Q: What heat capacity has been measured for CuSiO3(H2O) (mean over range, 292 to 323 K)?
A: 28.7 cal/(mol K).

Q: What heat capacity has been measured for Al2O3 (mean value over a temperature interval, 299 K)?
A: 20.47 cal/(mol K).

Q: What heat capacity has been measured for Mg(IO3)2 (anhydrous; constant over 298-817 K, 298 to 817 K)?
A: 51.18 cal/(mol K).

Q: What heat capacity has been measured for Se (hexagonal (gray))?
A: 6.075 cal/(mol K).

Task: give the experimental result for SrI2(H2O)1 (276 to 363 K).
Answer: heat capacity 28.5 cal/(mol K)

Q: What heat capacity has been measured for NiS (α, 298 K)?
A: 11.208 cal/(mol K).

Task: give the experimental result for Co(NH3)6Br3 (298 K).
Answer: heat capacity 78.1 cal/(mol K)

Q: What heat capacity has been measured for Pu (293 K)?
A: 7.65 cal/(mol K).

Q: What heat capacity has been measured for ZrCl2 (298 K)?
A: 17.603 cal/(mol K).

Q: What heat capacity has been measured for Nb (bcc)?
A: 5.965 cal/(mol K).

Task: give the experimental result for SrI2 (298.15 K).
Answer: heat capacity 18.63 cal/(mol K)

Q: What heat capacity has been measured for La (291 K)?
A: 6.2 cal/(mol K).